compound	unit cell (lab-measured)
Sr2CdGe2OS6 (tetragonal)	a = 9.573 Å
Ni49.9Mn28.5Ga21.6 (polycrystal, 7M martensite, as-spun fibre, 263 K)	a = 4.25 Å, b = 5.53 Å, c = 42.34 Å
TlSe (I4/mcm, B37 type)	a = 8.036 Å
Cs3Lu2Cl9 (R-3c, powder, Cs3Tl2Cl9 type)	a = 12.939 Å, c = 18.29 Å
Na2ZrSi3O9(H2O)2	a = 7.41 Å, c = 10.07 Å
Tb0.5Eu0.5MnO3 (ceramic, orthorhombic perovskite, Pbnm setting)	a = 5.32 Å, b = 5.856 Å, c = 7.424 Å
Hf3Rh5 (orthorhombic Ge3Rh5 type)	a = 5.58 Å, b = 10.73 Å, c = 4.25 Å
V (298 K)	a = 3.027 Å
PrHg (A2, possibly ordered as B2)	a = 3.79 Å
Ti2Ga3 (P4/m, Ti2Ga3 type)	a = 6.284 Å, c = 4.01 Å
Pb0.8Sn0.2Se (298 K)	a = 6.06 Å
CeNb3O9 (monoclinic A-site-deficient perovskite)	a = 5.527 Å, b = 7.882 Å, c = 5.524 Å
Er2O2SO4 (powder, orthorhombic)	a = 4.134 Å
MoSe2 (hexagonal, 298 K)	a = 3.29 Å, c = 12.9 Å
CuEu2S3	a = 10.35 Å, b = 12.86 Å, c = 3.95 Å
Ho0.8Zr0.2Al3 (Pm-3m, AuCu3 type)	a = 4.214 Å